Measured properties

Ba4(Sm0.7Nd0.3)9.33Ti18O54 (ceramic, at 3.9 GHz) by measurement -> static permittivity 81
(Zr0.8Sn0.2)TiO4 (ceramic, at 9.2 GHz, 0.2 wt% NiO added) by measurement -> static permittivity 35.9
(CaTiO3)0.4(Li0.5Nd0.5TiO3)0.5(Dy0.3333Nd0.3333TiO3)0.1 (ceramic, microwave frequency) by measurement -> static permittivity 103
K0.45Na0.55NbO3 (ceramic, eps11, perpendicular to poling, constant stress (free), 298 K) by measurement -> static permittivity 290
BaTiO3 (tetragonal perovskite, at 1 kHz, approximate, 298 K) by measurement -> static permittivity 1500
Al2O3 (amorphous, film, at 1 MHz, pyrolytic film) by measurement -> static permittivity 8.5
ZrTiO4 (ceramic, microwave frequency, sintered at 1600 C) by measurement -> static permittivity 42
KAlSi3O8 (orthoclase (adularia), radio frequencies, natural mineral, along c) by measurement -> static permittivity 4.5
SiO2 (α-quartz) by measurement -> static permittivity 4.4
GaAs (cubic) by measurement -> static permittivity 13.1
K3Co(CN)6 (monoclinic, doped with 0.5% Cr) by measurement -> static permittivity 5
BeO (ceramic, at 1 kHz, sintered commercial ceramic, density 2.90 g/cm3, 298 K) by measurement -> static permittivity 6.8
LiGaO2 (eps11, clamped, along X) by measurement -> static permittivity 7
SrMoO4 (ceramic, microwave frequency) by measurement -> static permittivity 9.49
ZnS (cubic, 298 K) by measurement -> static permittivity 8
ZnO (film, clamped, along c) by measurement -> static permittivity 8.8
Al2O3 (ceramic, 99.5% alumina, at 25 GHz) by measurement -> static permittivity 9
Al2O3 (sapphire, at 10 GHz, along a, 298 K) by measurement -> static permittivity 9.3
CaCO3 (R-3c, calcite, at about 100 MHz, in the basal plane) by measurement -> static permittivity 8.5
BaTiO3 (single-domain under large DC bias, approximate, along c) by measurement -> static permittivity 200
Li2SO4(H2O) (component 33, 298 K) by measurement -> static permittivity 6.5
NdW0.5Ti1.5O6 (ceramic, at microwave frequency) by measurement -> static permittivity 42
Ba0.78Ca0.13Pb0.09TiO3 (ceramic) by measurement -> static permittivity 450
Na0.5Bi4.5Ti4O15 (ceramic, 0.1 Mn-doped, hot-forged, grain-oriented (F = 0.98), poled, eps33 at constant stress) by measurement -> static permittivity 149